Na3ZnB5O10 (P21/n setting) | experimental | monoclinic angle β 114.6 °
Pb19Sb13S35Cl7 (ardaite) | experimental | monoclinic angle β 103.02 °
TbFeO3 (distorted perovskite, pseudo-monoclinic perovskite subcell; true cell orthorhombic) | experimental | monoclinic angle β 93 °
AmF4 (ZrF4 type) | experimental | monoclinic angle β 126.16 °
Zn4(PO4)2(OH)2(H2O)3 (spencerite) | experimental | monoclinic angle β 116.83 °
KAl3Si3O10(OH)2 (muscovite) | experimental | monoclinic angle β 95.73 °
KEuP4O12 (α) | experimental | monoclinic angle β 91.5 °
P4S5 | experimental | monoclinic angle β 111.7 °